Reported measurements

According to lab measurements, Cs2K2Mo8P12O52 has a unit cell of a = 6.39 Å, b = 18.9 Å, c = 18.8 Å.
According to lab measurements, Rb3Sc2Cl9 (R-3c, powder, Cs3Tl2Cl9 type) has a unit cell of a = 12.4 Å, c = 17.89 Å.
According to lab measurements, Cu2Te (β (orthorhombic), phase stable 548-593 K) has a unit cell of a = 4.5 Å, b = 7.8 Å, c = 14.8 Å.
According to lab measurements, Er0.8Pr1.2Co13Mn4 has a unit cell of a = 8.44 Å, c = 12.42 Å.
In the laboratory, Sm2CuO4 (I4/mmm, T') shows a unit cell of a = 3.91 Å.
According to lab measurements, MnAl3 (orthorhombic) has a unit cell of c = 12.46 Å.
According to lab measurements, CsVBr3 (P63/mmc, CsNiCl3 type) has a unit cell of a = 7.56 Å, c = 6.32 Å.
According to lab measurements, Cd3P2 (D5_9) has a unit cell of a = 8.77 Å, c = 12.3 Å.
In the laboratory, CuInTe2 (I-42d, chalcopyrite, 300 K) shows a unit cell of a = 6.17 Å.
In the laboratory, TiO (Fm-3m, NaCl-type) shows a unit cell of a = 4.19 Å.
In the laboratory, ErFe2B2 (I4/mmm, ThCr2Si2 type, 298 K) shows a unit cell of a = 3.52 Å, c = 9.39 Å.
According to lab measurements, YOs1.1Sn3.1 (cubic, approximate composition) has a unit cell of a = 13.8 Å.
According to lab measurements, FeCr2Se4 (monoclinic) has a unit cell of a = 6.27 Å, b = 3.62 Å, c = 11.85 Å.
According to lab measurements, LaFeO3 (orthorhombic) has a unit cell of c = 7.86 Å.
In the laboratory, SmCoO3 (orthorhombic, Pbnm setting) shows a unit cell of a = 5.28 Å, b = 5.35 Å, c = 7.5 Å.
According to lab measurements, Al72Cr16Cu12 (decagonal quasicrystal, period along tenfold axis, rounded, along c) has a unit cell of c = 36 Å.
According to lab measurements, Ca5(AsO4)3F (svabite) has a unit cell of a = 9.75 Å, c = 6.92 Å.
In the laboratory, VN0.4 (hexagonal) shows a unit cell of a = 2.83 Å, c = 4.54 Å.
According to lab measurements, NaAl3(SO4)2(OH)6 (R-3m, natroalunite, synthesized at 450 C, 99% of stoichiometric water) has a unit cell of a = 6.98 Å, c = 16.7 Å.
In the laboratory, Sr(N3)2 (orthorhombic) shows a unit cell of a = 11.82 Å, b = 11.47 Å, c = 6.08 Å.
According to lab measurements, Cu5LuSe4 (hexagonal, Cu5RTe4 type) has a unit cell of a = 12.1 Å, c = 6.32 Å.
According to lab measurements, NaCrSi2O6 (ureyite) has a unit cell of a = 9.55 Å, b = 8.71 Å, c = 5.27 Å.
In the laboratory, Ca(Fe0.5Mo0.5)O3 (orthorhombic) shows a unit cell of a = 5.53 Å, b = 7.73 Å, c = 5.42 Å.
According to lab measurements, In (face-centred tetragonal, face-centred cell) has a unit cell of a = 4.58 Å.